Measured properties

compound & method & static permittivity \\
\hline
CaNdAlO4 (ceramic, microwave frequency (GHz)) & experiment & 18 \\